Experiment gives TeO2 (paratellurite, 298 K) a Grüneisen parameter of 0.9. Experiments find that SrF2 (Fm-3m, fluorite, low-temperature limit) has a Grüneisen parameter of 0.64.